Measured properties

composition	density (measured) [g/cm³]
Pu (delta-prime, body-centered tetragonal, calculated from unit cell, 738 K)	16
Gd	7.948
KCuZnTe2 (tetragonal, X-ray density)	5.172
MgCO3	3.08
Cu (Fm-3m, fcc (A1), 293 K)	8.927
Mg2(CO3)(HBO3)(H2O)5 (canavesite)	1.8
Rb2Sn4S9 (orthorhombic, calculated from unit cell)	3.387
Ag2Se (P212121, orthorhombic)	8.2
CuSO4(H2O)7 (boothite)	2.02
W (theoretical (fully dense))	19.3
Ag3SCN(NO3)2 (P-1, X-ray density)	4.4
CaSO4(H2O)2 (gypsum, specific gravity at 60/60 F)	2.32
MgCO3 (magnesite, average for natural mineral samples)	3.03
AlN	3.255
Pb5Sn3Sb2S14 (franckeite)	5.9
RbAl(SO4)2(H2O)12 (cubic, 273 K)	1.867
NaCa4Al9Si27O72(H2O)24 (heulandite)	2.2
Te2Cl (Pnma, X-ray density)	5.08
InAs	5.61
Tl2SeO4 (orthorhombic, 298 K)	6.875
Sr(ClO3)2 (288 to 298 K)	3.15
Ba2Sb4GeS10 (tetragonal, calculated from X-ray cell)	4.395
UPt3 (P63/mmc, DO19 type, X-ray density)	19.43
As (rhombohedral, specific gravity of natural mineral)	5.7